Laboratory data

[experimental] ThO2: Vickers hardness = 931 kgf/mm²
[experimental] AgSbS2 (miargyrite): Vickers hardness = 110 kgf/mm²
[experimental] HfN (HV 0.05, 50 gf load): Vickers hardness = 1700 kgf/mm²
[experimental] TiC (face-centred cubic): Vickers hardness = 3000 kgf/mm²
[experimental] W (polycrystal, 400 g load, swaged and annealed): Vickers hardness = 357 kgf/mm²
[experimental] Fe2O3 (hematite, microcrystalline): Vickers hardness = 755 kgf/mm²
[experimental] Ge50Al40Cr10 (amorphous, melt-spun ribbon): Vickers hardness = 595 kgf/mm²
[experimental] Cr (298 K): Vickers hardness = 200 kgf/mm²
[experimental] TaC (fcc metal lattice): Vickers hardness = 1550 kgf/mm²
[experimental] PbTe: Vickers hardness = 37 kgf/mm²
[experimental] Cr3C2 (Pnma, Cr3C2 type): Vickers hardness = 2650 kgf/mm²
[experimental] Ni (film, electrodeposited coating, 200 g load): Vickers hardness = 211 kgf/mm²
[experimental] FeO(OH) (Pnma, goethite, 100 g load): Vickers hardness = 667 kgf/mm²
[experimental] AlN (ceramic, typical sintered body): Vickers hardness = 1100 kgf/mm²
[experimental] Cu3As (β (domeykite, hexagonal)): Vickers hardness = 250 kgf/mm²
[experimental] TiN (film, 0.25 N load, 12 um film, reactive evaporation at 250 C, 0.25 Pa N2): Vickers hardness = 1000 kgf/mm²
[experimental] Rh (99.6% pure, vacuum annealed at 1600 C, 293 K): Vickers hardness = 127 kgf/mm²
[experimental] Ti (polycrystal, plasma e-beam melted ingot; 290 ppm O, 9 ppm H, 200 ppm C): Vickers hardness = 159 kgf/mm²
[experimental] TiC (HV10, 10 kgf load): Vickers hardness = 3200 kgf/mm²
[experimental] Pt (fcc, annealed): Vickers hardness = 41 kgf/mm²
[experimental] Si3N4 (ceramic, commercial-type ball used as wear counterbody): Vickers hardness = 1700 kgf/mm²
[experimental] Fe71.7Al28.3: Vickers hardness = 280 kgf/mm²
[experimental] TiZrV0.5Nb0.5: Vickers hardness = 329 kgf/mm²
[experimental] Fe7.8Co39Ni31.2Si6B16 (amorphous, melt-spun wire): Vickers hardness = 670 kgf/mm²